Measured properties

Pu (Fddd, powder, γ, diffraction) by measurement -> Debye temperature 98 K
Re (Grüneisen-Bloch, from a third of the characteristic temperature up to it, resistivity) by measurement -> Debye temperature 294 K
Mo0.95Re0.05 (β (bcc), calorimetric) by measurement -> Debye temperature 450 K
Gd (measured at about half the Debye temperature) by measurement -> Debye temperature 160 K